compound, source, refractive index
"UO2(NO3)2(H2O)6 (at 589 nm, middle principal value)", experimental, 1.497
"Cu (at 589.3 nm, bulk metal)", experimental, 0.62
"BaSiO3 (at 589 nm, orthorhombic, least principal value)", experimental, 1.673
"Ge (at 630 nm, bulk sample)", experimental, 5.45
"Ni (at 1030 nm, 298 K)", experimental, 2.85
"Al2O3 (at 1014 nm, sapphire, in the basal plane)", experimental, 1.7555
"Ca3(PO4)2 (at 589 nm, in the basal plane)", experimental, 1.607
"CaSiO3 (at 589 nm, β, wollastonite, triclinic, greatest principal value)", experimental, 1.6265